Measured properties

[measured] UPt4Ge12 (Im-3, filled skutterudite, for U-Ge): bond length = 3.2927 Å